Measured properties

| compound | optical gap [eV], experimental |
|---|---|
| GaAs (optical absorption edge) | 1.4 |
| Zn0.86Co0.14O (film, wurtzite, direct, film on glass deposited at 450 °C, optical transmittance fit) | 2.99 |
| Sm2Ti2S2O5 (I4/mmm, powder, Ruddlesden-Popper type layered perovskite, UV-visible diffuse reflectance) | 2.1 |
| Ag2In2SiSe6 (at fixed absorption level 300 cm-1, optical transmission, 300 K) | 1.68 |